[experimental] Ce0.075Co4Sb12 (filled skutterudite, for Ce): effective paramagnetic moment = 1.84 μB
[experimental] PuAs (modified Curie-Weiss fit with constant term, not corrected for exchange, for Pu): effective paramagnetic moment = 0.98 μB
[experimental] CrCl3 (for Cr): effective paramagnetic moment = 3.61 μB
[experimental] Cs3Mo2Cl9 (at 298 K, Mo-Mo bonded pairs, for Mo, 298 K): effective paramagnetic moment = 0.6 μB
[experimental] HgCo(SCN)4 (for Co): effective paramagnetic moment = 4.5 μB
[experimental] YbNiB4 (polycrystal, for Yb): effective paramagnetic moment = 4.73 μB
[experimental] PuAs (Fm-3m, NaCl type, for Pu): effective paramagnetic moment = 0.97 μB
[experimental] Eu2O3 (for Eu): effective paramagnetic moment = 3.51 μB